Reported measurements

LuBa2Cu3O7 (oxygen content approximate) was studied experimentally, and its superconducting temperature equals 89.5 K.

TlSrLaCuO5 (P4/mmm, polycrystal, 1021 type, approximate zero resistance, oxygen content 5+delta) was studied experimentally, and its superconducting temperature equals 30 K.

Al5Nb14V5Zr41Ti35 (Im-3m, polycrystal, bcc, arc-melted, nominal composition) was studied experimentally, and its superconducting temperature equals 4.73 K.

TaNb2HfZrTi (Im-3m, bcc) was studied experimentally, and its superconducting temperature equals 7.85 K.

Ca3Ir4Sn13 was studied experimentally, and its superconducting temperature equals 7 K.

As measured, UBe13 (H-type sample, approximate) is found to have a superconducting temperature of 0.9 K.

As measured, Na0.05TaS2 is found to have a superconducting temperature of 4 K.

As measured, Hg0.8Nb0.2Ba2CuO4.3 is found to have a superconducting temperature of 78 K.

As measured, UPt3 (hexagonal, upper of two transitions, zero field) is found to have a superconducting temperature of 0.495 K.

As measured, (Mo0.8Re0.2)80P10B10 (amorphous, melt-quenched) is found to have a superconducting temperature of 8.6 K.

In (bulk) was studied experimentally, and its superconducting temperature equals 3.41 K.

As measured, Ca0.85La0.15FeAs2 (112-type, monoclinic) is found to have a superconducting temperature of 35 K.

As measured, YBa2Cu3O7 (film, zero resistance, CVD film on SrTiO3) is found to have a superconducting temperature of 89 K.

As measured, NdFeAsO0.82F0.18 (zero resistance) is found to have a superconducting temperature of 47 K.

LiMo6S8 (Chevrel phase) was studied experimentally, and its superconducting temperature equals 5 K.

Ru (P63/mmc, hcp) was studied experimentally, and its superconducting temperature equals 0.493 K.

As measured, KTl1.5C8 (second stage graphite intercalation compound) is found to have a superconducting temperature of 2.45 K.

Y2CrC3 was studied experimentally, and its superconducting temperature equals 1.5 K.

As measured, B2Pt3Sr0.67 (B2BaPt3 type (hP12)) is found to have a superconducting temperature of 2.78 K.

As measured, YBa2Cu3O6.5 (orthorhombic phase II) is found to have a superconducting temperature of 60 K.

YBa2(Cu0.98Fe0.02)3O7 (transition midpoint) was studied experimentally, and its superconducting temperature equals 86 K.

V3Au (Pm-3n, A-15) was studied experimentally, and its superconducting temperature equals 2.87 K.

AsPd2 (C22, quenched) was studied experimentally, and its superconducting temperature equals 1.71 K.

As measured, Tl2Ba2CaCu2O8 (optimally doped with excess oxygen) is found to have a superconducting temperature of 104 K.

As measured, Sn (white) is found to have a superconducting temperature of 3.72 K.

As measured, Nb3Si (hexagonal) is found to have a superconducting temperature of 5.5 K.

As measured, MgMo6S8 (Chevrel) is found to have a superconducting temperature of 3.5 K.

Zn was studied experimentally, and its superconducting temperature equals 0.844 K.

Nb3Se4 (P63/m, Nb3Te4 type) was studied experimentally, and its superconducting temperature equals 2 K.

UCoGe (coexists with ferromagnetism) was studied experimentally, and its superconducting temperature equals 0.8 K.

As measured, Nb (zero magnetic field) is found to have a superconducting temperature of 9.2 K.

Nb3Ge0.5Ga0.5 was studied experimentally, and its superconducting temperature equals 7.3 K.